Experimental results

composition, source, Curie temperature [K]
"SmFe8Co2SiC0.5 (I41/amd, polycrystal, BaCd11 type)", experimental, 490
YCo3, experimental, 310